According to lab measurements, (ZrO2)0.97(Y2O3)0.03 (ceramic, bulk (grain interior) contribution, for O) has an activation energy of ionic conduction of 0.87 eV.